Measured properties

As measured, Er6Fe11.5Mn11.5 (Fm-3m, Th6Mn23 type) is found to have a Curie temperature of 60 K.
RbMnFe(CN)6 (powder, low-temperature tetragonal) was studied experimentally, and its Curie temperature equals 11.3 K.
As measured, Er0.95Th0.05 (P63/mmc, hcp, from c-axis modulated to c-axis ferromagnet) is found to have a Curie temperature of 46 K.
La0.45Pr0.2Sr0.35MnO3 was studied experimentally, and its Curie temperature equals 344 K.
As measured, Ho (approximate) is found to have a Curie temperature of 20 K.
As measured, Ni (bulk value) is found to have a Curie temperature of 631 K.
ErFe0.4Mn1.6 (P63/mmc, powder, C14 (MgZn2 type)) was studied experimentally, and its Curie temperature equals 49 K.
Dy (hexagonal, transition from antiferromagnetic phase on cooling) was studied experimentally, and its Curie temperature equals 87 K.
As measured, Y(Co0.81Al0.19)2 is found to have a Curie temperature of 7 K.
As measured, Co0.8Zn0.2Fe2O4 (ceramic) is found to have a Curie temperature of 647 K.
Fe3Ge (ε (hexagonal)) was studied experimentally, and its Curie temperature equals 640 K.
Y3Fe5O12 (garnet) was studied experimentally, and its Curie temperature equals 558.9 K.
As measured, La0.65Ca0.35Ti0.1Mn0.9O3 is found to have a Curie temperature of 103 K.
PtMnSb was studied experimentally, and its Curie temperature equals 575 K.
Ni54.3Mn25.4Ga20.3 (excess Ni substituted for Ga) was studied experimentally, and its Curie temperature equals 325 K.
Au4V (approximate) was studied experimentally, and its Curie temperature equals 53 K.
NpC was studied experimentally, and its Curie temperature equals 220 K.
As measured, URhGe (Pnma, powder, TiNiSi type) is found to have a Curie temperature of 9 K.
As measured, BaNiFe17O27 (P63/mmc, W-type) is found to have a Curie temperature of 793 K.
RbNiF3 (6H hexagonal perovskite) was studied experimentally, and its Curie temperature equals 140 K.
La1.4Sr1.6Mn2O7 (layered Sr3Ti2O7 type) was studied experimentally, and its Curie temperature equals 100 K.
Ni80.7Co0.6Cu18.7 (polycrystal) was studied experimentally, and its Curie temperature equals 450 K.
As measured, Ce2Pd2Sn (polycrystal, first-order transition from antiferromagnetic Shastry-Sutherland phase) is found to have a Curie temperature of 2.1 K.
As measured, Cu2MnAl (Heusler) is found to have a Curie temperature of 603 K.